Reported measurements

- SiC (F-43m, film, 3C, donor, substitutional, approximate value, for N): defect level below the conduction band (measured) 54 meV
- Si (double donor, +/2+, for thermal donor H): defect level below the conduction band (measured) 121 meV
- GaN (film, shallow donor, MBE-grown on freestanding GaN, attributed to Si, for Si): defect level below the conduction band (measured) 28.8 meV
- ZnSe (shallow donor, for Cl): defect level below the conduction band (measured) 26.9 meV
- CuInS2 (donor, for In interstitial): defect level below the conduction band (measured) 72 meV
- GaP (donor, P site, low temperature, for O): defect level below the conduction band (measured) 897 meV
- Ga2O3 (film, (010) face, β, donor, activation energy from n ~ exp(-Ea/kT), Si 2.4e18 cm-3, (010) homoepitaxial film, for Si): defect level below the conduction band (measured) 17.6 meV
- Si (donor, ground 1s(A1) state, for Sb): defect level below the conduction band (measured) 42.7 meV
- SiC (R3m, 15R, donor, N-doped 6e16 cm-3, for N, 298 K): defect level below the conduction band (measured) 47 meV
- SiC (P63mc, 6H, donor, hexagonal C site, for N): defect level below the conduction band (measured) 83 meV
- GaN (donor, at donor concentration 3e17 cm-3, for Si): defect level below the conduction band (measured) 17 meV
- Si (donor, for Sb): defect level below the conduction band (measured) 42.7 meV
- Si (donor, ground state A1, for P): defect level below the conduction band (measured) 45.7 meV
- InP (acceptor, Yb-doped, microscopic origin debated, for Yb): defect level below the conduction band (measured) 30 meV
- Si (donor, excited state 1s(T2), for As): defect level below the conduction band (measured) 32.6 meV
- Si (double acceptor, -/2- level, substitutional, assuming capture cross section varies as T^-2, for Cd): defect level below the conduction band (measured) 470 meV
- SiC (P63mc, 6H, donor, hexagonal site h, for N): defect level below the conduction band (measured) 80 meV
- GaP (F-43m, zincblende, donor, Ga site, for Sn): defect level below the conduction band (measured) 65 meV
- Ga2O3 (C2/m, film, β, donor, donor density 3.0e17 cm-3, MBE film, for Ge): defect level below the conduction band (measured) 29 meV
- SiC (cubic, donor, Al-doped sample, for N): defect level below the conduction band (measured) 53 meV
- GaP (donor, for O): defect level below the conduction band (measured) 899 meV
- C (film, diamond, donor ground state, optical transitions plus effective-mass excited-state energies, for P): defect level below the conduction band (measured) 604 meV
- Si (donor, for V): defect level below the conduction band (measured) 490 meV
- GaAs (+/0 transition, undoped as-grown, assignment to isolated vacancy assumed, for As vacancy): defect level below the conduction band (measured) 60 meV
- SiC (F-43m, film, 3C, donor, for N): defect level below the conduction band (measured) 54 meV
- SiC (P63mc, 6H, donor, cubic sites (k1, k2 unresolved), for N): defect level below the conduction band (measured) 125 meV
- GaP (isoelectronic electron trap, Zn on Ga site, O on P site, for Zn-O nearest-neighbour pair): defect level below the conduction band (measured) 300 meV
- SiC (4H, shallow donor, for N): defect level below the conduction band (measured) 52 meV
- Si (donor, second S centre (S'), optical ionisation energy, for S): defect level below the conduction band (measured) 109 meV
- ZnSe (donor, for In): defect level below the conduction band (measured) 28.2 meV
- Si (donor, neutral, ground state, for Sb): defect level below the conduction band (measured) 42.51 meV
- ZnO (donor, from 4/3 of 1s-2s,2p separation, forming gas annealed, for Al, 10 K): defect level below the conduction band (measured) 51 meV